LiSrAlF6 (P-31c, lightly Cr-doped, along c) was studied experimentally, and its linear thermal expansion coefficient equals -10 10⁻⁶/K.
Se (α-monoclinic, along c) was studied experimentally, and its linear thermal expansion coefficient equals 63 10⁻⁶/K.
As measured, Al2O3 (along c, 273 to 900 K) is found to have a linear thermal expansion coefficient of 8.2 10⁻⁶/K.
ThO2 (100 to 273 K) was studied experimentally, and its linear thermal expansion coefficient equals 5.3 10⁻⁶/K.
SiO2 (cristobalite, mean across the alpha-beta transition, 293 to 573 K) was studied experimentally, and its linear thermal expansion coefficient equals 50 10⁻⁶/K.
Mn3Zn0.41Ag0.41N (polycrystal, antiperovskite, mean below 220 K) was studied experimentally, and its linear thermal expansion coefficient equals 2.3 10⁻⁶/K.
BeO (along c, 301 to 1145 K) was studied experimentally, and its linear thermal expansion coefficient equals 8.2 10⁻⁶/K.
Ta (500 K) was studied experimentally, and its linear thermal expansion coefficient equals 6.9 10⁻⁶/K.
As measured, Pb (99.94+% Pb, 298 K) is found to have a linear thermal expansion coefficient of 29 10⁻⁶/K.
As measured, Al2O3 (polycrystal, 273 to 1800 K) is found to have a linear thermal expansion coefficient of 8.5 10⁻⁶/K.
Fe (bcc (alpha), 298 K) was studied experimentally, and its linear thermal expansion coefficient equals 12 10⁻⁶/K.
BAs (cubic) was studied experimentally, and its linear thermal expansion coefficient equals 3.9 10⁻⁶/K.